compound, source, optical gap [eV]
"SnS2 (film, hexagonal, direct-allowed plot, 200 nm thick film, Tauc plot)", experimental, 3.0